Laboratory data

Experiment gives KI (Fm-3m, B1, 298 to 323 K) a volume thermal expansion coefficient of 114 10⁻⁶/K.
Experiments find that Na0.05Ca0.95Al1.95Si2.05O8 (plagioclase, 300 K) has a volume thermal expansion coefficient of 14.1 10⁻⁶/K.